Values from experiment

## W (physisorption, for Xe)
Experimental results
heat of adsorption: 34 kJ/mol

## ZnO (desorption energy, coverage 0.01, for CO2, 209 to 235 K)
Experimental results
heat of adsorption: 45 kJ/mol

## Al2O3 (differential heat near zero coverage, from helium, chromatographic adsorbent, for C3H6)
Experimental results
heat of adsorption: 38 kJ/mol